Values from experiment

- Lu (hexagonal): unit cell (lab-measured) a = 3.505 Å, c = 5.553 Å
- Rb(UO2)(NO3)3 (R-3c): unit cell (lab-measured) a = 9.384 Å, c = 18.899 Å
- CsDy(SO4)2 (monoclinic, B2 setting, unique axis c): unit cell (lab-measured) a = 9.395 Å, b = 7.72 Å, c = 5.336 Å
- Ag2CdGeS4 (orthorhombic): unit cell (lab-measured) a = 8.016 Å
- V4C3 (ζ, hexagonal cell, carbon-deficient): unit cell (lab-measured) a = 2.917 Å, c = 27.83 Å
- Ca12Al14O32F2: unit cell (lab-measured) a = 11.964 Å
- Ca2FeMn4Zn2Si2O10(OH)8 (franklinfurnaceite): unit cell (lab-measured) a = 5.483 Å, b = 9.39 Å, c = 14.51 Å
- Mn2O3 (β, cI80): unit cell (lab-measured) a = 9.41 Å
- Na2NpF6 (hexagonal): unit cell (lab-measured) a = 6.074 Å, c = 7.167 Å
- Mg(ClO4)2(H2O)6 (P6/mmm): unit cell (lab-measured) a = 15.606 Å, c = 5.279 Å
- As (299 K): unit cell (lab-measured) a = 3.76 Å, c = 10.548 Å
- ZrSi (orthorhombic): unit cell (lab-measured) a = 6.981 Å
- Nd3InN (cubic): unit cell (lab-measured) a = 4.98 Å
- Cs3CoI4NO3 (Pnma setting): unit cell (lab-measured) a = 10.078 Å, b = 11.621 Å, c = 14.336 Å
- FeOF (P42/mnm, rutile): unit cell (lab-measured) a = 4.647 Å
- Si3N4 (hexagonal, hexagonal form with the shorter c axis, 298 K): unit cell (lab-measured) a = 7.608 Å, c = 2.911 Å
- (H3O)2Cu(UO2)2(SiO4)2(H2O)2 (cuprosklodowskite): unit cell (lab-measured) a = 7.052 Å, b = 9.267 Å, c = 6.655 Å
- U2Fe3Si (P63/mmc, MgZn2 type): unit cell (lab-measured) a = 5.145 Å, c = 7.717 Å
- Zr6Ni16Si7 (Fm-3m, Mg6Cu16Si7 type): unit cell (lab-measured) a = 11.423 Å
- Li12Zn2(GeO4)4 (powder, γII-Li3PO4 type): unit cell (lab-measured) a = 10.885 Å, b = 6.252 Å, c = 5.155 Å
- EuPd2Ge (YPd2Si type): unit cell (lab-measured) a = 7.582 Å, b = 6.981 Å, c = 5.834 Å
- Na4Ge2Se6(H2O)16 (monoclinic): unit cell (lab-measured) a = 9.894 Å, b = 11.781 Å, c = 12.225 Å
- U2Co3Si (P63/mmc, MgZn2 type): unit cell (lab-measured) a = 5.139 Å, c = 7.585 Å
- Pb3Al(OH)6(SO4)(OH) (krivovichevite): unit cell (lab-measured) a = 7.742 Å, c = 32.082 Å
- CoSb3 (Im-3, skutterudite, 298 K): unit cell (lab-measured) a = 9.034 Å
- GdCrS3 (monoclinic): unit cell (lab-measured) a = 5.86 Å, b = 10.69 Å, c = 21.41 Å
- Pb2SI2 (tetragonal): unit cell (lab-measured) a = 11.1 Å, c = 13.2 Å
- FeSi2 (β): unit cell (lab-measured) b = 7.799 Å
- Nb (polycrystal, 293 K): unit cell (lab-measured) a = 3.301 Å
- Ag2Ba2ZnO2Se2 (tetragonal, 150 K): unit cell (lab-measured) a = 4.285 Å, c = 19.879 Å
- ErFeO3: unit cell (lab-measured) a = 5.263 Å, b = 5.582 Å, c = 7.591 Å
- SiO2 (Fd-3m, high cristobalite, 1573 K): unit cell (lab-measured) a = 7.15 Å